Laboratory data

Experiments find that Si0.22Ge0.78 (indirect, unstrained, 300 K) has a band gap of 0.87 eV.

Experiments find that Sn (α, direct, low temperature) has a band gap of 0.0 eV.

Experiments find that GaAs (n+ layer, rounded value) has a band gap of 1.4 eV.

Experiments find that AlN (P63mc, wurtzite, direct, 298 K) has a band gap of 6.28 eV.

Experiments find that Bi2Se3 (298 K) has a band gap of 0.27 eV.

Experiment gives ZnS (sphalerite, p-type) a band gap of 3.8 eV.

Experiments find that CdSe (direct, mainly room-temperature values) has a band gap of 1.74 eV.

Experiments find that GaAs0.59P0.41 (film, direct, n~1e17 cm-3, optical, 295 K) has a band gap of 1.94 eV.

Experiments find that CuSbS2 (direct, p-type) has a band gap of 1.5 eV.

Experiments find that ZnSiP2 (chalcopyrite, pseudodirect, lowest interband transition A) has a band gap of 2.07 eV.

Experiments find that HgI2 (tetragonal, 298 K) has a band gap of 2.13 eV.

Experiments find that SiC (P63mc, 6H, averaged over slight anisotropy, 300 K) has a band gap of 3.0 eV.